Values from experiment

compound & method & diffusion prefactor D0 [cm²/s] \\
\hline
Ag (infinite dilution, for Tl) & experiment & 0.15 \\
U0.84Mo0.16 (γ, chemical interdiffusion, for Mo, 1123 to 1323 K) & experiment & 0.096 \\
Co (β, for Co, 1320 to 1584 K) & experiment & 1.66 \\
Al (for Ag, 615 to 883 K) & experiment & 0.13 \\
Al (for Zr, 804 to 922 K) & experiment & 548000 \\
Ti (polycrystal, β, first of two Arrhenius terms, for Nb, 1273 to 1873 K) & experiment & 0.005 \\
Zn (for Cu, along c, 611 to 688 K) & experiment & 2.22 \\
Pt (13.9 at.% Cu, for Cu, 1310 to 1730 K) & experiment & 0.048 \\
Nb (Im-3m, bcc, for O) & experiment & 0.021 \\
Bi2Se3 (C33, for Cd, 573 to 673 K) & experiment & 0.00139 \\
Ni (Fm-3m, polycrystal, fcc, for Ni, 1315 to 1677 K) & experiment & 1.9 \\
Nb (below 1000 K, for D) & experiment & 0.00052 \\